compound & method & formation enthalpy [kJ/mol] \\
\hline
Bi2(SeO3)3 (298 K) & experiment & -1403.2 \\
KOH & experiment & -429.69 \\
NbC (Fm-3m, NaCl type) & experiment & -139.8 \\
Cd(OH)2 (298 K) & experiment & -560.7 \\
BaBr2(H2O)2 (298 K) & experiment & -1365.2 \\
Fe4N (cubic, 298 K) & experiment & -11.1 \\
SiC (α, 298 K) & experiment & -66.1 \\
KMg3(AlSi3O10)F2 (phlogopite, 298.15 K) & experiment & -6392.9 \\
Mn3Si & experiment & -123.8 \\
Cu2S (chalcocite, 298.15 K) & experiment & -81.2 \\
NaN3 (298 K) & experiment & 21.3 \\
CuO (298 K) & experiment & -157.32 \\
Ta2O5 & experiment & -2099.6 \\
Al2O3 (298 K) & experiment & -1672 \\
S (monoclinic, relative to orthorhombic S, 298.15 K) & experiment & 0.33 \\
Li2NH (cubic, 298 K) & experiment & -221 \\
AgCNO (fulminate, 298 K) & experiment & 182 \\
CaMg(SiO3)2 (diopside, 298.15 K) & experiment & -3203.3 \\
BeH2 (298 K) & experiment & -19.05 \\
Cr2FeO4 (298 K) & experiment & -1444.7 \\
Na2CrO4 (rhombic, 298 K) & experiment & -1336 \\
K2H2P2O7 (298 K) & experiment & -2815.8 \\
C (diamond, 298 K) & experiment & 1.9 \\
Na2ZrCl6 (298 K) & experiment & -1835 \\